Values from experiment

Mg2V2O7 (P-1, triclinic, from X-ray cell) | experimental | density 3.26 g/cm³
MgSiO3 (enstatite, monoclinic) | experimental | density 3.19 g/cm³
NaCaNb2O6F (Fd-3m, pyrochlore, specific gravity, 292.65 K) | experimental | density 4.196 g/cm³
ZnS (Ag-doped) | experimental | density 4.1 g/cm³
W (approximate, specific gravity relative to water at 39 F) | experimental | density 19.2 g/cm³
Lu (α, hcp, 293 K) | experimental | density 9.84 g/cm³
AlO(OH) (Pnma, diaspore, calculated from unit cell) | experimental | density 3.37 g/cm³
Ni3Al (Pm-3m, L1_2) | experimental | density 7.5 g/cm³
Al2SiO5 (Pnma, sillimanite, specific gravity of natural mineral) | experimental | density 3.25 g/cm³
NaH | experimental | density 1.4 g/cm³
SiO2 (amorphous, film, CVD from SiH4+O2 at 450 C, contains hydrogen) | experimental | density 2.1 g/cm³
CaMnMg2Fe2(PO4)4(OH)2(H2O)8 (jahnsite) | experimental | density 2.71 g/cm³
ZnPS3 (monoclinic, calculated from X-ray cell) | experimental | density 3.207 g/cm³
Ni(NO3)2(H2O)6 (288 to 293 K) | experimental | density 2.02 g/cm³
Mg (hexagonal) | experimental | density 1.739 g/cm³
Ca5(PO4)3(OH) (hydroxyapatite, theoretical full density) | experimental | density 3.16 g/cm³